Laboratory data

By experiment, one obtains for TiN (film, HiPIMS with MF pulses, density 5.35 g/cm3, compressive stress 3.73 GPa) a nanoindentation hardness of 31 GPa.
By experiment, one obtains for Bi2Te3 (film, deposited at 300 C, crystallite size 63 nm) a nanoindentation hardness of 3.4 GPa.
By experiment, one obtains for Si (film, undoped LPCVD polysilicon, at 50 nm indentation depth, 298 K) a nanoindentation hardness of 12 GPa.
Measurements on AlCrNbSiTiVN6 (Fm-3m, film, NaCl type fcc, deposited at -100 V bias) yield a nanoindentation hardness of 42 GPa.
Measurements on BN (film, cubic, 700 nm film, 135 nm indent depth) yield a nanoindentation hardness of 57 GPa.
By experiment, one obtains for Cr0.77Al0.23N (film) a nanoindentation hardness of 13.1 GPa.
By experiment, one obtains for Fe (film, as-deposited sputtered 500 nm film, approximate) a nanoindentation hardness of 13 GPa.
Measurements on TiB2 (film, 2.1 um thick coating, 50 mN load) yield a nanoindentation hardness of 26.82 GPa.